Measured properties

compound	bulk modulus (experimental) [GPa]
RbCl (8-coordinate, high-pressure phase)	17.9
Re (P63/mmc, hcp)	358.7